formula, source, bond length [Å]
"MgF2 (rutile type, other two of the six M-X bonds, for Mg-F)", measured, 2
"KBe2(BO3)F2 (C2, for Be-F)", measured, 1.5
YAsO4 (for Y-O), measured, 2.3
"MgSiO3 (distorted perovskite, mean of six bonds, for Si-O)", measured, 1.8